{"formula": "Ti (polycrystal, β, lower-energy term of two, for Mo, 1173 to 1873 K)", "source": "measured", "diffusion prefactor D0 [cm²/s]": 0.008}
{"formula": "Zr (β, low-energy term of two-exponential fit, for Hf, 1190 to 1943 K)", "source": "measured", "diffusion prefactor D0 [cm²/s]": 2.8e-05}